Reported measurements

Researchers measured NiAsS (P213, gersdorffite) and found that its density is 5.98 g/cm³.

When CaAs3 (P-1, CaP3 type, X-ray density) is measured, the density is 4.78 g/cm³.

When Bi2O3 (bismite, typical value for natural mineral) is measured, the density is 9.2 g/cm³.

Researchers measured AlBeSiO4(OH) (P21/c, euclase) and found that its density is 3.1 g/cm³.

Researchers measured Fe2O3 (α (hematite)) and found that its density is 5.26 g/cm³.

Researchers measured Be3SiO4(OH)2(H2O) (beryllite) and found that its density is 2.2 g/cm³.

When Pd9Te4 (P21/c, telluropalladinite, directly measured, synthetic sample) is measured, the density is 10.25 g/cm³.

Researchers measured AlSeCl (P21/m, monoclinic) and found that its density is 2.43 g/cm³.

Researchers measured NaN(NO2)2 and found that its density is 2.09 g/cm³.

Researchers measured NaSbS2 (Fm-3m, β, NaCl type, high-temperature modification) and found that its density is 3.6 g/cm³.

When Pt0.869Pd0.069Rh0.062 (Pt-4Pd-3.5Rh wt% alloy, 298 K) is measured, the density is 20.5 g/cm³.

Researchers measured Ca2Mn3Si2O8(OH)4(H2O)9 (kittatinnyite) and found that its density is 2.62 g/cm³.

Researchers measured NaOH(H2O)1 (Pbca, orthorhombic) and found that its density is 1.72 g/cm³.

Researchers measured TiO2 (P42/mnm, rutile, theoretical density) and found that its density is 4.3 g/cm³.

When MgS (cubic, 298 K) is measured, the density is 2.68 g/cm³.

Researchers measured KMg3AlSi3O10(OH)2 (phlogopite, natural mineral, Aldan) and found that its density is 2.82 g/cm³.